Reported measurements

Ag0.76Al0.24 was studied experimentally, and its superconducting temperature equals 0.05 K. TlSr2CaCu2O7 (1212) was studied experimentally, and its superconducting temperature equals 75 K. As measured, HgBa2Ca2Cu3O8 (Hg-1223, zero resistance) is found to have a superconducting temperature of 135 K. As measured, Nb3Sn (zero field) is found to have a superconducting temperature of 18 K. Zr (P63/mmc, hP2 Mg type) was studied experimentally, and its superconducting temperature equals 0.6 K. Ni3Th7 (P63mc, D10_2, Fe3Th7 type) was studied experimentally, and its superconducting temperature equals 2 K. As measured, YBa2Cu3O7 (oxygen-deficient, O7-delta; nominal value) is found to have a superconducting temperature of 90 K. As measured, NbN (film, 5 nm thick film, mean-field Tc from fluctuation fit) is found to have a superconducting temperature of 9.9 K. NdO0.6FeAs (oxygen-deficient) was studied experimentally, and its superconducting temperature equals 53 K. As measured, TlBaLaCuO5 (P4/mmm, maximum value) is found to have a superconducting temperature of 40 K. As measured, V50Os50 (Pm-3n, A15) is found to have a superconducting temperature of 5.7 K. Zr0.5Nb0.5Ni2Ga (Fm-3m, Heusler, zero-field-cooled, 2.5 mT) was studied experimentally, and its superconducting temperature equals 2 K. As measured, Bi2Sr2CaCu2O8 (film, low-Tc phase (2212), zero resistance, c-axis oriented thick film on MgO, main phase 2212, nominal oxygen content) is found to have a superconducting temperature of 80 K. As measured, GdSr2RuCu2O8 (Gd-1212, approximate) is found to have a superconducting temperature of 46 K. As measured, Nb3Sn is found to have a superconducting temperature of 18 K. As measured, Hg (solid, isotope Hg-198) is found to have a superconducting temperature of 4.2 K.